Reported measurements

[experimental] Fe (2p3/2, for Fe): core-level binding energy = 706.95 eV
[experimental] Au (4f7/2, relative to Fermi level, for Au): core-level binding energy = 83.7 eV
[experimental] HfO2 (5s, for Hf): core-level binding energy = 63 eV
[experimental] Sb (4s1/2, for Sb): core-level binding energy = 152 eV
[experimental] BaSO4 (3d5/2, for Ba): core-level binding energy = 780.8 eV
[experimental] Li2CO3 (Li 1s, for Li): core-level binding energy = 55.5 eV
[experimental] Na2SiO3 (amorphous, O 1s, bridging oxygen, glass, for O): core-level binding energy = 532.01 eV
[experimental] Au (4f7/2, Al K-alpha source, for Au): core-level binding energy = 83.98 eV
[experimental] K3Fe(CN)6 (Fe 2p3/2, for Fe): core-level binding energy = 710.3 eV
[experimental] Ti (L2 (2p1/2), relative to Fermi level, for Ti): core-level binding energy = 459.3 eV
[experimental] Rb (3p3/2, for Rb): core-level binding energy = 239 eV
[experimental] Tl (4p3/2, for Tl): core-level binding energy = 609.7 eV
[experimental] CdO (1s, for O): core-level binding energy = 528.6 eV
[experimental] CdS (film, cubic, 2p, PEG-assisted nanocrystalline film, C 1s at 284.88 eV, for S): core-level binding energy = 160.89 eV
[experimental] SiO2 (Si 2p3/2, for Si): core-level binding energy = 103.4 eV
[experimental] Ta (5s, for Ta): core-level binding energy = 69.7 eV
[experimental] Ta (3s1/2, for Ta): core-level binding energy = 2705 eV
[experimental] Bi2S3 (Pnma, polycrystal, 4f5/2; lightly CuCl2-doped sample, Bi at grain boundaries, for Bi): core-level binding energy = 163.9 eV
[experimental] Pr (3d3/2, for Pr): core-level binding energy = 951 eV
[experimental] Ca(IO3)2 (2p3/2, for Ca): core-level binding energy = 349.7 eV
[experimental] Ba (5s, for Ba): core-level binding energy = 30.1 eV
[experimental] Mg21Ag79 (3d5/2, for Ag): core-level binding energy = 368.3 eV
[experimental] CoSe2 (powder, cubic, 2p1/2, overall peak before deconvolution, for Co): core-level binding energy = 793.6 eV
[experimental] WO3 (O 1s, for O): core-level binding energy = 530.2 eV
[experimental] Zr76Fe24 (amorphous, 3d5/2, relative to Fermi level, for Zr): core-level binding energy = 178.6 eV
[experimental] Ge (3p1/2, from valence band top, for Ge): core-level binding energy = 124.9 eV
[experimental] NiO (Ni 2p3/2, C 1s reference 284.6 eV, for Ni): core-level binding energy = 853.5 eV
[experimental] Ti (2s, for Ti): core-level binding energy = 560.9 eV
[experimental] CdTe (Te 3d5/2, bulk value, for Te): core-level binding energy = 572.7 eV
[experimental] Cu23.2Zn13Sn12.7Se15S36.1 (powder, 3d5/2, argon-ion etched surface, for Se): core-level binding energy = 53.9 eV
[experimental] TiO2 (I41/amd, film, anatase, 2p1/2, for Ti): core-level binding energy = 464.6 eV
[experimental] SiO2 (Si 2p, for Si): core-level binding energy = 103.3 eV